Pd2YSn is a metallic conductor, and has no band gap. Another example is Ag7PbP3S12, with a band gap of around 2.09 eV. Pb4SeBr6 is a semiconductor. Its band gap is 1.6 eV. For Pb9As4S15, the band gap is around 1.6 eV.